Reported measurements

According to lab measurements, PuC0.81 (298.15 K) has a heat capacity of 11.04 cal/(mol K).
According to lab measurements, Na2SO4 (298 K) has a heat capacity of 30.5 cal/(mol K).
According to lab measurements, UO3 (γ, orthorhombic, 298 K) has a heat capacity of 19.52 cal/(mol K).
In the laboratory, FeS (iron-rich pyrrhotite, 298 K) shows a heat capacity of 12.08 cal/(mol K).
In the laboratory, Zn (mean between 0 and 100 C, 273 to 373 K) shows a heat capacity of 6.14 cal/(mol K).
According to lab measurements, RbSH (α, constant Cp from heat content over range, 298 to 403 K) has a heat capacity of 18.9 cal/(mol K).
In the laboratory, Zn2SiO4 (willemite, 298 K) shows a heat capacity of 29.118 cal/(mol K).
According to lab measurements, (NH4)2SiF6 (hexagonal, 298 K) has a heat capacity of 54.52 cal/(mol K).
According to lab measurements, RbCl (298 K) has a heat capacity of 12.3 cal/(mol K).
According to lab measurements, Li2O2 (hexagonal, 298 K) has a heat capacity of 16.9 cal/(mol K).
In the laboratory, PdTe2 (298 K) shows a heat capacity of 18.31 cal/(mol K).
According to lab measurements, C (graphite, average over range, 273 to 303 K) has a heat capacity of 2 cal/(mol K).
According to lab measurements, Pb (tabulated as Cv, said usable as Cp, 300 K) has a heat capacity of 6.5 cal/(mol K).
In the laboratory, Ca2SiO4 (β, 298 K) shows a heat capacity of 30.732 cal/(mol K).
In the laboratory, Na2HPO4(H2O)7 (275 to 307 K) shows a heat capacity of 86.6 cal/(mol K).
According to lab measurements, Tb (α, 298 K) has a heat capacity of 6.905 cal/(mol K).
In the laboratory, Nd2(SO4)3(H2O)8 (298 K) shows a heat capacity of 144.9 cal/(mol K).
According to lab measurements, Li2O (Fm-3m, fluorite, 298 K) has a heat capacity of 12.927 cal/(mol K).
In the laboratory, Co(NO3)2(H2O)6 (300 K) shows a heat capacity of 108 cal/(mol K).
According to lab measurements, ZrSiO4 (294 to 324 K) has a heat capacity of 24.1 cal/(mol K).
In the laboratory, Mo (298 K) shows a heat capacity of 5.727 cal/(mol K).
According to lab measurements, Mg(VO3)2 (298 K) has a heat capacity of 39.47 cal/(mol K).
In the laboratory, As (298 K) shows a heat capacity of 5.8 cal/(mol K).
In the laboratory, TeO2 (298 K) shows a heat capacity of 15.89 cal/(mol K).